Measured properties

Mn(NH3)2Cl2 (for Mn, 298 K) by measurement -> effective paramagnetic moment 5.84 μB
ReOCl4 (for Re) by measurement -> effective paramagnetic moment 1.5 μB
HoH2 (cubic, fcc Ho sublattice, for Ho) by measurement -> effective paramagnetic moment 9.9 μB
Pd80Si20 (amorphous, dilute Mn impurity in the host alloy, for Mn) by measurement -> effective paramagnetic moment 5.7 μB
YCo2Al2B (for Co) by measurement -> effective paramagnetic moment 1.42 μB
GdB6 (for Gd) by measurement -> effective paramagnetic moment 7.67 μB
Fe0.91Co0.09Si by measurement -> effective paramagnetic moment 0.58 μB
Er (P63/mmc, hcp, for Er) by measurement -> effective paramagnetic moment 9.8 μB
Cs3CoCl5 (for Co, 298 K) by measurement -> effective paramagnetic moment 4.66 μB
UAs (NaCl type, for U) by measurement -> effective paramagnetic moment 3.4 μB
Fe0.813Al0.187 (for Fe, 1350 to 1500 K) by measurement -> effective paramagnetic moment 3.33 μB
TbP (Fm-3m, NaCl type, for Tb) by measurement -> effective paramagnetic moment 9.56 μB
Tb (P63/mmc, α, for Tb, 298 K) by measurement -> effective paramagnetic moment 9.77 μB
CoSO4 (Pnma, β, for Co) by measurement -> effective paramagnetic moment 5.65 μB
Rb2WOBr5 (for W) by measurement -> effective paramagnetic moment 1.37 μB
K3Fe(CN)6 (spin-paired complex, for Fe) by measurement -> effective paramagnetic moment 2.3 μB
Cs2CrBr4(H2O)2 (approximate, common value for the salt series, for Cr, 90 to 295 K) by measurement -> effective paramagnetic moment 4.8 μB
Ho3Co11B4 (mean per Co atom, rare-earth contribution separated, for Co) by measurement -> effective paramagnetic moment 2.55 μB
K3Mo(SCN)6(H2O)4 (for Mo, 298 K) by measurement -> effective paramagnetic moment 3.79 μB
GdRh2Si2 (for Gd) by measurement -> effective paramagnetic moment 8.17 μB
MnCl2 (for Mn, 2 to 800 K) by measurement -> effective paramagnetic moment 5.78 μB
UPt3 (hexagonal, Curie-Weiss fit 50-250 K, both field directions, for U) by measurement -> effective paramagnetic moment 2.6 μB
HoFeO3 (Pnma, for Ho) by measurement -> effective paramagnetic moment 10.5 μB
(NH4)2Co(SO4)2(H2O)6 (average of principal values, for Co, 85 K) by measurement -> effective paramagnetic moment 4.52 μB
Yb2(SO4)3(H2O)8 (for Yb, 298 K) by measurement -> effective paramagnetic moment 4.4 μB
K3MnO4 (for Mn, 298 K) by measurement -> effective paramagnetic moment 2.8 μB
TbRhIn5 (for Tb, along [001]) by measurement -> effective paramagnetic moment 9.72 μB
CrI3 (Curie-Weiss fit above about 80 K, for Cr) by measurement -> effective paramagnetic moment 4 μB
V3O5 (semiconducting phase below the 430 K transition, Van Vleck term subtracted, for V, 300 to 430 K) by measurement -> effective paramagnetic moment 2.26 μB
MnF3 (distorted ReO3 type, for Mn) by measurement -> effective paramagnetic moment 5 μB
RbFeF4 (α, for Fe) by measurement -> effective paramagnetic moment 5.25 μB
VF2 (for V, 300 K) by measurement -> effective paramagnetic moment 3.36 μB